compound & method & unit cell \\
\hline
S (R-3, rhombohedral S6, hexagonal axes) & experiment & a = 10.818 Å, c = 4.28 Å \\
LaYb3S6 (monoclinic) & experiment & a = 10.87 Å, b = 11.19 Å, c = 3.94 Å \\
CdO (Fm-3m, film, rock salt, sprayed on seed layer, from (200) peak) & experiment & a = 4.634 Å \\
Mg1.48Fe0.52SiO4 (Fd-3m, ringwoodite (spinel)) & experiment & a = 8.11 Å \\
S2N2 (143 K) & experiment & a = 4.485 Å, b = 3.767 Å, c = 8.452 Å \\
Ni0.716Mo0.284 (Fm-3m, A1, solid solution limit) & experiment & a = 3.626 Å \\
CuBr (F-43m, γ, zincblende, 293 K) & experiment & a = 5.679 Å \\
BiBr3 (monoclinic) & experiment & a = 6.746 Å, b = 9.834 Å, c = 8.413 Å \\